Experimental results

formula	shear modulus (measured) [GPa]
Ti (polycrystal, commercial purity, grade 1, typical, 298 K)	45
SiC (β)	191
Ni (unmagnetised, hard, approximate value, 293 K)	84
Zn	37
CsCl (polycrystal, cubic, 293 K)	10
Pd (average of experimental values, 298 K)	47
NaBr (Fm-3m, rocksalt)	12
RbBr (Fm-3m, rock salt, Hill average of measured single-crystal constants, 300 K)	6.5
Pd (873 K)	42
Si3N4 (ceramic, β, isotropic polycrystal)	126
Zn (hcp, maximum over crystal directions)	49
AlN (ceramic, typical polycrystalline ceramic, density 3.23 g/cm3)	127
Sm	20
BeO (ceramic, dense, grain size 20 um, 298 K)	155
Au (polycrystal, averaged literature data, extrapolated to 0 K with empirical linear temperature law, 0 K)	30
C (Fd-3m, diamond)	520
Au	28
CaO (lime, 298 K)	81
Ni76P24 (amorphous)	34
Ni (sqrt(C44(C11-C12)/2) from single-crystal constants, 300 K)	79
CaF2 (fluorite, isotropic polycrystalline average)	42